As measured, BaTe (Fm-3m, rock-salt) is found to have a bulk modulus of 30.5 GPa.
As measured, (GaSb)0.73(Ge2)0.27 (amorphous) is found to have a bulk modulus of 40 GPa.
Fe2O3 (R-3c, hematite, isothermal, pressure derivative assumed 4) was studied experimentally, and its bulk modulus equals 225 GPa.
As measured, HCl (solid) is found to have a bulk modulus of 0.79 GPa.
As measured, Ti (P63/mmc, hcp) is found to have a bulk modulus of 105 GPa.
Be2SiO4 (R-3, phenacite, adiabatic, 298 K) was studied experimentally, and its bulk modulus equals 212.8 GPa.
ZnO (P63mc, zincite, adiabatic, 298 K) was studied experimentally, and its bulk modulus equals 143.5 GPa.
Mg2SiO4 (Imma, wadsleyite (β)) was studied experimentally, and its bulk modulus equals 172.6 GPa.
As measured, GeO2 (P42/mnm, argutite (rutile), isothermal, K' fixed at 7, 298 K) is found to have a bulk modulus of 258 GPa.
As measured, Rb (Im-3m, bcc, adiabatic, 293 K) is found to have a bulk modulus of 2.3 GPa.
I was studied experimentally, and its bulk modulus equals 9.804 GPa.
As measured, RbBr (Fm-3m, rock salt, adiabatic, from single-crystal constants, 295 K) is found to have a bulk modulus of 13.84 GPa.